Values from experiment

Researchers measured Si (p-type Czochralski, mechanically polished surface, for oxygen-vacancy complex (A-center)) and found that its defect level below the conduction band is 0.17 eV. Researchers measured InP (deep acceptor, Fe2+ (5E) thermal ionization, In site, semi-insulating, for Fe) and found that its defect level below the conduction band is 0.66 eV.